Laboratory data

Researchers measured FeOOH (goethite) and found that its Néel temperature is 150 °C. When FeS (troilite) is measured, the Néel temperature is 340 °C. Researchers measured BiFeO3 (R3c, perovskite, R3c) and found that its Néel temperature is 402 °C. Researchers measured Cr0.944Fe0.051Mn0.005 (5.5 wt% Fe, 0.5 wt% Mn) and found that its Néel temperature is 50 °C. Researchers measured Fe2O3 (R-3c, hematite, printed as Curie temperature, transition to paramagnetic phase) and found that its Néel temperature is 682.85 °C. When MnS (Fm-3m, alabandite (α-MnS, halite type)) is measured, the Néel temperature is -121 °C. Researchers measured Mn0.96Pt1.04 (P4/mmm, CuAuI type) and found that its Néel temperature is 680 °C. Researchers measured BiFeO3 (perovskite) and found that its Néel temperature is 370 °C. Researchers measured Fe2O3 (α, canted antiferromagnet) and found that its Néel temperature is 675 °C. Researchers measured Tb (hcp) and found that its Néel temperature is -43 °C. Researchers measured Fe2O3 (hematite (α), synthetic) and found that its Néel temperature is 670 °C. When FeO(OH) (Pnma, powder, goethite, 0.2 um particles, lowered by small size) is measured, the Néel temperature is 92 °C.